As measured, H2O (ice, 269 K) is found to have a shear modulus of 3.4 GPa. As measured, NaCl (Voigt average from experimental elastic constants) is found to have a shear modulus of 16.1 GPa. As measured, SiO2 (amorphous, vitreous, 298 K) is found to have a shear modulus of 31 GPa. As measured, Nb (bcc) is found to have a shear modulus of 36.7 GPa. As measured, BaF2 (frankdicksonite, 298 K) is found to have a shear modulus of 25.1 GPa. As measured, ZnO (polycrystal, density 5700 kg/m3, read from graph, 298 K) is found to have a shear modulus of 45.6 GPa. TiC (Fm-3m, NaCl type) was studied experimentally, and its shear modulus equals 196 GPa. Cu was studied experimentally, and its shear modulus equals 44 GPa. As measured, Mg (polycrystal) is found to have a shear modulus of 16.7 GPa. Ge3N4 (Fd-3m, γ, spinel) was studied experimentally, and its shear modulus equals 141 GPa. As measured, Zn is found to have a shear modulus of 41.9 GPa. As measured, TiO2 (P42/mnm, rutile) is found to have a shear modulus of 115 GPa.